Measured properties

compound	refractive index (experimental)
TlGaSe2 (at 633 nm, light polarisation listed as parallel, [001] acoustic wave)	2.9
Al6Si2O13 (at 589 nm, mullite)	1.641
PbWO4 (P21/c, at 589 nm, monoclinic, greatest principal value)	2.3
K3NaFeCl6 (at 589 nm, rinneite, trigonal, in the basal plane)	1.5886
TiO2 (Pbca, at 598 nm, brookite, greatest principal value, 298 K)	2.7
Be (at 1030 nm, 298 K)	3.26
NaAlSi3O8 (P-1, at 589 nm, low albite, natural, Tiburon, middle principal value)	1.5335
Ca(UO2)2Si6O15(H2O)5 (at 589 nm, haiweeite, single listed value)	1.572